Measurements on Cu (high purity, 293 K) yield a resistivity of 1.7 μΩ cm.
By experiment, one obtains for LaSi2 (I41/amd, tetragonal, ThSi2 type) a resistivity of 273 μΩ cm.
Measurements on Ca (conductivity, 298 K) yield a resistivity of 3.6 μΩ cm.
Measurements on TiSi2 (bulk) yield a resistivity of 17 μΩ cm.
Measurements on Cu2MnAl (Heusler) yield a resistivity of 7 μΩ cm.
By experiment, one obtains for Nb0.85Ti0.15 (arc-melted, cold rolled, annealed 70 h at 1000 C, water quenched, 300 K) a resistivity of 25 μΩ cm.
By experiment, one obtains for Cu (oxygen-free copper) a resistivity of 1.7 μΩ cm.
Measurements on Fe (99.99% purity) yield a resistivity of 9.7 μΩ cm.
Measurements on Ru (300 K) yield a resistivity of 7.6 μΩ cm.
By experiment, one obtains for UAl2 (Fd-3m, polycrystal, C15 cubic Laves, residual resistivity subtracted; arc-melted sample with microcracks, 300 K) a resistivity of 125 μΩ cm.
By experiment, one obtains for Bi (293 K) a resistivity of 117 μΩ cm.
By experiment, one obtains for Sc (298 K) a resistivity of 56 μΩ cm.
Measurements on TiSi2 (Fddd, film, C54, approximate, formed by 800-900 C anneal) yield a resistivity of 15 μΩ cm.
Measurements on Sn (printed as conductivity) yield a resistivity of 12 μΩ cm.
By experiment, one obtains for Ni (Fm-3m, fcc, limit for highest purity, annealed, 273 K) a resistivity of 6.6 μΩ cm.
Measurements on Pb (solid, just below melting point, 598 K) yield a resistivity of 50 μΩ cm.
Measurements on Ta55Ir45 (amorphous) yield a resistivity of 218 μΩ cm.
Measurements on Pu (alpha, 273 K) yield a resistivity of 146 μΩ cm.
By experiment, one obtains for Ag (ideally pure element, intrinsic part, 295 K) a resistivity of 1.6 μΩ cm.
Measurements on Cu0.805Zn0.195 (80 wt% Cu, 400 K) yield a resistivity of 6.2 μΩ cm.
By experiment, one obtains for Ru (polycrystal, 1473.2 K) a resistivity of 44 μΩ cm.
By experiment, one obtains for Zn (P63/mmc, polycrystal, hcp, 200 K) a resistivity of 4 μΩ cm.
By experiment, one obtains for Ir (heading says room temperature, text says near 0 C) a resistivity of 5 μΩ cm.
By experiment, one obtains for NbN (nitrided powder, 300 K) a resistivity of 60 μΩ cm.
By experiment, one obtains for Sn (tetragonal, 293 K) a resistivity of 12 μΩ cm.
Measurements on TiB2 (approximate value) yield a resistivity of 10 μΩ cm.
By experiment, one obtains for NbB2 (298 K) a resistivity of 26 μΩ cm.
Measurements on Cu0.99Pt0.01 (1 at.% impurity dissolved in Cu) yield a resistivity of 3.7 μΩ cm.
Measurements on Cu (electrical conductivity) yield a resistivity of 1.7 μΩ cm.
Measurements on Ce (273 K) yield a resistivity of 73 μΩ cm.
Measurements on NbSi2 (hexagonal) yield a resistivity of 50 μΩ cm.
By experiment, one obtains for YBa2Cu4O8 (negative temperature slope along c, along c, 300 K) a resistivity of 10000 μΩ cm.